Values from experiment

## Ba7.99Ga15.80Cu0.03Sn30.17 (I-43m, type-VIII clathrate, 300 K)
Experimental results
unit cell: a = 11.59 Å

## ErFe10V2 (I4/mmm, ThMn12 type)
Experimental results
unit cell: a = 8.47 Å, c = 4.77 Å

## CuO (powder, calcined at 400 °C, 63 nm crystallites)
Experimental results
unit cell: a = 4.68 Å, b = 3.42 Å, c = 5.11 Å

## MnBe3 (cubic)
Experimental results
unit cell: a = 5.93 Å

## EuPO4 (monazite)
Experimental results
unit cell: a = 6.65 Å, b = 6.84 Å, c = 6.33 Å

## K2SiF6 (hieratite, cubic)
Experimental results
unit cell: a = 8.18 Å

## Ti2FeRu3Rh2B2 (P4/mbm, 298 K)
Experimental results
unit cell: a = 9.16 Å, c = 2.96 Å

## La0.64Ca0.36MnO3 (polycrystal)
Experimental results
unit cell: a = 5.45 Å, b = 5.47 Å, c = 7.7 Å

## LaAlO3 (cubic, high-temperature phase, above 435 C)
Experimental results
unit cell: a = 3.81 Å

## SiO2 (P42/mnm, stishovite, 298 K)
Experimental results
unit cell: a = 4.18 Å, c = 2.67 Å

## CoSO4 (α, orthorhombic)
Experimental results
unit cell: a = 5.2 Å, b = 7.87 Å, c = 6.52 Å

## Na3AlF6 (cryolite)
Experimental results
unit cell: a = 5.4 Å, b = 5.6 Å, c = 7.78 Å

## Mn2GeTe4 (orthorhombic)
Experimental results
unit cell: c = 6.56 Å

## Mn7SbAsO12 (manganostibite)
Experimental results
unit cell: a = 8.72 Å, b = 18.85 Å, c = 6.06 Å

## MnSeO3(H2O)2 (monoclinic, P21/a setting)
Experimental results
unit cell: a = 10.89 Å, b = 6.55 Å, c = 6.65 Å

## Na6Sn3P4S16 (trigonal)
Experimental results
unit cell: a = 19.3 Å, c = 6.18 Å